Laboratory data

compound	density (measured) [g/cm³]
PbO2 (P42/mnm, plattnerite (rutile type))	9.42
Na2ZrSi3O9(H2O)2 (Pna21, gaidonnayite, natural mineral)	2.67
Bi4Ge3O12	7.12
Nb2AlC (polycrystal)	6.34